Cs3Bi2Br9 and NaBr have band gaps of 2.54 and 7.5 eV, respectively.